By experiment, one obtains for Ni (dilute hydrogen, for H, 438 K) a diffusion coefficient of 1.05e-07 cm²/s.

By experiment, one obtains for Cu1.89Se (interdiffusion against Cu1.89Ag0.05Se, for Ag, 438 K) a diffusion coefficient of 1.6e-06 cm²/s.

Measurements on FeS (self-diffusion, Fe-deficient, S2 pressure 0.066 hPa, for Fe, 1073 K) yield a diffusion coefficient of 7.8e-08 cm²/s.

By experiment, one obtains for C (diamond, natural type IIa, pre-diffused with N, Li, O, co-diffused with B; inhomogeneous impurities, for H, 1133 K) a diffusion coefficient of 2.4e-13 cm²/s.

Measurements on SiO2 (amorphous, film, for As, 1173 K) yield a diffusion coefficient of 4e-19 cm²/s.

By experiment, one obtains for Zn10.3Mn1.8Cu87.9 (fcc, ternary interdiffusion, main coefficient, Cu as solvent, solvent-fixed frame, for Mn, 1123 K) a diffusion coefficient of 1.46e-09 cm²/s.

Measurements on Si (interstitial Fe+ component only, depth profile, for Fe, 703 K) yield a diffusion coefficient of 4.5e-09 cm²/s.

By experiment, one obtains for SiO2 (amorphous, for H2, 1273 K) a diffusion coefficient of 9e-06 cm²/s.